Laboratory data

[measured] ZnTe (F-43m, zincblende, direct, 300 K): optical gap = 2.25 eV
[measured] CsVO3 (Pbcm, powder, indirect, Tauc plot): optical gap = 3.37 eV